{"formula": "Ca10(PO4)1.5(VO4)4.5(OH)2 (P63/m, apatite)", "source": "experimental", "unit cell": "a = 9.67 Å, c = 6.97 Å"}
{"formula": "TaFeTe4 (β, after heating to 450 °C, coexisting with α phase)", "source": "experimental", "unit cell": "a = 3.69 Å"}